Values from experiment

Experiments find that Bi6Cu2Se3.2Br0.8O6 (polycrystal) has a longitudinal speed of sound of 2900 m/s.

Experiment gives Cr2AlC (211 MAX phase) a longitudinal speed of sound of 7550 m/s.

Experiment gives Cu a longitudinal speed of sound of 4800 m/s.

Experiments find that CaAl2Si2O8 (anorthite, average over crystal directions, 298 K) has a longitudinal speed of sound of 7050 m/s.

Experiments find that Co (P63/mmc, hcp, 293 K) has a longitudinal speed of sound of 5730 m/s.

Experiment gives Zn4Si2O7(OH)2(H2O) (hemimorphite, near a-c plane; along = direction cosines, along [-0.91,0.024,-0.414], 298 K) a longitudinal speed of sound of 5318 m/s.

Experiment gives Pb(Mg0.3333Nb0.6667)0.7Ti0.3O3 (after DC poling, along plate thickness) a longitudinal speed of sound of 4565 m/s.

Experiment gives SiO2 (quartz, along c) a longitudinal speed of sound of 6350 m/s.

Experiments find that Ag has a longitudinal speed of sound of 3640 m/s.

Experiment gives ZnO (P63mc, wurtzite) a longitudinal speed of sound of 6400 m/s.

Experiments find that NaCN (Fm-3m, cubic, NaCl type (NaCN I), along [111], 473 K) has a longitudinal speed of sound of 3486 m/s.

Experiments find that LiNbO3 (R3c, congruent composition, along a) has a longitudinal speed of sound of 6548.7 m/s.

Experiments find that Ag (from measured elastic properties) has a longitudinal speed of sound of 3600 m/s.

Experiments find that C (Fd-3m, diamond, natural diamond) has a longitudinal speed of sound of 18200 m/s.

Experiment gives Ta (isotropic, derived from tabulated elastic moduli) a longitudinal speed of sound of 4162 m/s.

Experiment gives NaCN (Fm-3m, cubic, NaCl type (NaCN I), along [110], 353 K) a longitudinal speed of sound of 3592 m/s.